Values from experiment

composition & method & magnetic order \\
\hline
URu1.2Re0.8Si2 (I4/mmm, ThCr2Si2 type) & experiment & ferromagnetic \\
Pr0.7Ca0.3MnO3 (charge-ordered insulator, no strong magnetic field) & experiment & antiferromagnetic \\
Mn4N (Pm-3m, powder, antiperovskite) & experiment & ferrimagnetic \\
EuFe4Sb12 (Im-3, filled skutterudite) & experiment & ferrimagnetic \\
Fe7Se8 (hexagonal) & experiment & ferrimagnetic \\
CoS1.7Se0.3 (Pa-3, pyrite) & experiment & antiferromagnetic \\
FeF3 (α, rhombohedral, G type) & experiment & antiferromagnetic \\
DyRhSn & experiment & antiferromagnetic \\
MnNi3 (ordered structure) & experiment & ferromagnetic \\
MnTiO3 (R-3, trigonal) & experiment & antiferromagnetic \\
GaCMn3 (perovskite, below first-order transition at 150 K; ferromagnetic above it) & experiment & antiferromagnetic \\
NiO (bulk) & experiment & antiferromagnetic \\
La0.5Ca0.5MnO3 (charge-ordered, zero field) & experiment & antiferromagnetic \\
Y(Mn0.7Fe0.3)12 (I4/mmm) & experiment & antiferromagnetic \\
Pd0.9985Fe0.0015 & experiment & ferromagnetic \\
HoMn2O5 & experiment & antiferromagnetic \\
FeO(OH) (C2/m, akaganeite (β)) & experiment & antiferromagnetic \\
Mn3O4 (spinel, Jahn-Teller distorted) & experiment & ferrimagnetic \\
CeSb (rocksalt (B1), AF1A (++--) stacking of (100) planes) & experiment & antiferromagnetic \\
ErCuAl (Fe2P type) & experiment & ferromagnetic \\
EuTe (Fm-3m, type II, moments perpendicular to k) & experiment & antiferromagnetic \\
HoOs2Si2 & experiment & antiferromagnetic \\
PrBa2Cu3O7 (Pr ordering) & experiment & antiferromagnetic \\
BiFeO3 (G-type canted, incommensurate spin modulation of 62 nm) & experiment & antiferromagnetic \\